composition, source, unit cell
ReS0.8Se1.2 (triclinic cell), experimental, "a = 6.602 Å, b = 6.527 Å, c = 6.613 Å"
"CdV2O4 (Fd-3m, spinel)", experimental, a = 8.695 Å
NiTi (B19'), experimental, b = 4.11 Å
GdOBr, experimental, "a = 3.895 Å, c = 8.116 Å"
TmBa2Cu3O7 (orthorhombic 1-2-3), experimental, "a = 3.81 Å, b = 3.882 Å, c = 11.656 Å"
CsCdSmSe3 (153 K), experimental, "a = 4.3 Å, b = 15.779 Å, c = 11.201 Å"
"NiFeSb (F-43m, C1_b half-Heusler, 298 K)", experimental, a = 5.72 Å
"Fe3Si (Cu2MnAl type, small cubic cell of 2 atoms)", experimental, a = 2.82 Å